| Compound | E_g (eV) |
|---|---|
| ThPd2B2C | 0 |
| ThC2 | 0 |
| Ir3Th | 0 |
| ThO2 | 5.75 |
| Th3P4 | 0.43 |
| IrSi3Th | 0 |